What is the band gap of CaHg5? It has none, as it is a metal.

HgS is a semiconductor. Its band gap is 2.0 eV.

What is the band gap of Hg5In2Te8? It is 0.7 eV.

What is the band gap of Hg3Zr? It has none, as it is a metal.

Hg0.8Cd0.2Te is a narrow-gap material. Its band gap is 0.17 eV.

HgTlS2 is a semiconductor whose band gap is 1.28 eV.